Laboratory data

compound & method & Vickers hardness [kgf/mm²] \\
\hline
Al0.5814Ti0.3067Cr0.112N (film, fcc solid solution, arc ion plated film, droplet-free area) & experiment & 2650 \\
ZrN & experiment & 1500 \\
Pt0.947W0.053 (annealed) & experiment & 150 \\
Ru (polycrystal, hot forged) & experiment & 390 \\
Fe3C (cementite, approximate) & experiment & 800 \\
NbC (microhardness, HV 0.05 load) & experiment & 2000 \\
Os (P63/mmc, hcp, 1473 K) & experiment & 140 \\
TiO (1073 K) & experiment & 650 \\
MoSi2 (tetragonal) & experiment & 1200 \\
Ir (polycrystal, 99.9% wire and rod, annealed 1000 °C 30 min) & experiment & 500 \\
C (graphite, structural constituent of steel) & experiment & 10 \\
W (annealed, approximate guide value) & experiment & 350 \\
Al2O3 (R-3c, corundum) & experiment & 1800 \\
TiN (film, HV 0.05, typical value for cutting tool coating) & experiment & 2200 \\
Ti0.56Al0.44N (film, HV0.05, 1.3-1.8 um PVD coating on cemented carbide) & experiment & 3250 \\
Mg17Al12 (second-phase crystals in Mg alloy, 523 K) & experiment & 125 \\